Measured properties

Q: What density has been measured for Be2SiO4 (phenakite, 298 K)?
A: 2.98 g/cm³.

Q: What density has been measured for Zn (rolled, from specific gravity)?
A: 7.19 g/cm³.

Task: give the experimental result for Bi12TiO20 (sillenite).
Answer: density 9.1 g/cm³

Q: What density has been measured for EuTe (Fm-3m, rock salt)?
A: 6.45 g/cm³.

Q: What density has been measured for ZnAl2Te4 (chalcopyrite type, experimental density)?
A: 4.91 g/cm³.

Q: What density has been measured for LiMnPO4 (Pnma, lithiophilite)?
A: 3.34 g/cm³.

Q: What density has been measured for CaAl(PO4)(OH)2(H2O) (foggite, orthorhombic, calculated from X-ray cell)?
A: 2.771 g/cm³.

Q: What density has been measured for B(OH)3?
A: 1.49 g/cm³.

Q: What density has been measured for Be(OH)2 (P21, clinobehoite, calculated from X-ray cell)?
A: 1.92 g/cm³.

Task: give the experimental result for Sb2Se3 (Pnma, orthorhombic, 293 K).
Answer: density 5.89 g/cm³

Task: give the experimental result for CoSO4(H2O)7 (given as relative density, 298 K).
Answer: density 1.948 g/cm³

Task: give the experimental result for Tm(IO3)3 (calculated X-ray density).
Answer: density 6.03 g/cm³

Q: What density has been measured for Co3S4 (Fd-3m, spinel)?
A: 4.87 g/cm³.

Task: give the experimental result for Ca0.52Na0.48Al1.52Si2.48O8 (labradorite, triclinic, given as specific gravity).
Answer: density 2.69 g/cm³

Task: give the experimental result for K2Nb1.88Ti0.10Zr0.02Si4O13.88F0.12 (P4bm, rippite, calculated from X-ray cell).
Answer: density 3.198 g/cm³

Q: What density has been measured for Mn3O4 (I41/amd, hausmannite)?
A: 4.77 g/cm³.

Q: What density has been measured for Fe0.6Co0.4 (bcc)?
A: 8.1 g/cm³.

Q: What density has been measured for In3P2O8 (cubic, calculated from X-ray cell)?
A: 5.12 g/cm³.

Q: What density has been measured for BaNi2Fe16O27 (P63/mmc, W-type)?
A: 5.34 g/cm³.

Q: What density has been measured for La2Te3 (I-43d, Th3P4-defect structure)?
A: 6.6 g/cm³.

Q: What density has been measured for BaS2O6(H2O)2 (P21/c)?
A: 3.124 g/cm³.

Task: give the experimental result for BaFI (Eu-doped).
Answer: density 5.45 g/cm³

Task: give the experimental result for SiO2 (P42/mnm, stishovite).
Answer: density 4.3 g/cm³

Task: give the experimental result for FeCO3 (R-3c, siderite, specific gravity of mineral).
Answer: density 3.8 g/cm³

Q: What density has been measured for LiAl(SiO3)2 (β-spodumene)?
A: 2.4 g/cm³.

Q: What density has been measured for GeTe (rhombohedral)?
A: 6.19 g/cm³.

Q: What density has been measured for NaCl(H2O)2 (P21/c, hydrohalite)?
A: 1.654 g/cm³.

Task: give the experimental result for Na6Mg2(SO4)(CO3)4 (Fd-3, tychite, artificial crystals).
Answer: density 2.588 g/cm³

Task: give the experimental result for IBr (Cmc21, experimental, not X-ray density, 293 K).
Answer: density 4.41 g/cm³

Task: give the experimental result for FeSO4OH(H2O)5 (fibroferrite, calculated from unit cell).
Answer: density 2.013 g/cm³

Q: What density has been measured for IrSb2 (P21/c, 300 K)?
A: 10.98 g/cm³.

Task: give the experimental result for UB12 (Fm-3m, D2f, directly measured).
Answer: density 5.65 g/cm³